Experimental results

Al (from elastic constants, T to 0 K, elastic) was studied experimentally, and its Debye temperature equals 431 K.

Na (calorimetric) was studied experimentally, and its Debye temperature equals 157 K.